When Al2O3 (ceramic, 99.9% pure commercial sintered alumina, manufacturer's value) is measured, the Young's modulus is 393 GPa. When SiC (whisker) is measured, the Young's modulus is 480.2 GPa. When BaB6 (298 K) is measured, the Young's modulus is 385 GPa. Researchers measured SnTe (Fm-3m, NaCl type, along [100], 298 K) and found that its Young's modulus is 109 GPa. Researchers measured BeO (1253 K) and found that its Young's modulus is 293 GPa. Researchers measured LiIO3 (P63) and found that its Young's modulus is 55 GPa. Researchers measured Fe (220 K) and found that its Young's modulus is 217.7 GPa. Researchers measured Zn2Mg (polycrystal, hexagonal Laves) and found that its Young's modulus is 68.65 GPa. When Pb (polycrystal, polycrystalline average) is measured, the Young's modulus is 24 GPa. When TiO2 (purity 99.6%, sample density 4.01 g/cm3, 296 K) is measured, the Young's modulus is 259 GPa. Researchers measured Al0.1CoCrFeNi (polycrystal, fcc, cold-rolled 50%, textured, along transverse direction) and found that its Young's modulus is 176.56 GPa. Researchers measured Fe and found that its Young's modulus is 208.2 GPa. When Mo (polycrystal, powder metallurgy, 298 K) is measured, the Young's modulus is 315.88 GPa. Researchers measured Be and found that its Young's modulus is 274 GPa. Researchers measured C (polycrystal, graphite, pyrolytic graphite, highly oriented, processed below 2500 C, in the basal plane) and found that its Young's modulus is 30.3 GPa. Researchers measured SiC (F-43m, 3C) and found that its Young's modulus is 440 GPa. When Cu (soft copper wire) is measured, the Young's modulus is 117.68 GPa. Researchers measured YBa2Cu3O6.91 and found that its Young's modulus is 126.2 GPa. When Cu (polycrystal, approximate) is measured, the Young's modulus is 122 GPa. Researchers measured Mo2B5 (298 K) and found that its Young's modulus is 672 GPa. Researchers measured WSe2 (suspended flake, 14 layers, in the basal plane) and found that its Young's modulus is 164.8 GPa. When Cu (polycrystal, 99.99% oxygen-free copper, as-manufactured rod, 293 K) is measured, the Young's modulus is 118 GPa. Researchers measured Ta (bcc, 1366 K) and found that its Young's modulus is 165 GPa. Researchers measured Cd (hexagonal) and found that its Young's modulus is 62.27 GPa. When Al (polycrystal, electrical wire) is measured, the Young's modulus is 75 GPa. When Ti0.889Mo0.111 (Ti-20 wt% Mo alloy, 298 K) is measured, the Young's modulus is 109.23 GPa. Researchers measured MoS2 (monolayer, effective modulus of suspended monolayer, in the basal plane) and found that its Young's modulus is 270 GPa. When HfB2 (P6/mmm, AlB2 type) is measured, the Young's modulus is 480 GPa. Researchers measured Y (298 K) and found that its Young's modulus is 63.5 GPa. Researchers measured MgAl2O4 (Fd-3m, polycrystal, spinel, average modulus, 298 K) and found that its Young's modulus is 241 GPa. Researchers measured Al (polycrystal, piping material, 294 K) and found that its Young's modulus is 73.1 GPa. When TiC (ceramic, cubic) is measured, the Young's modulus is 430 GPa.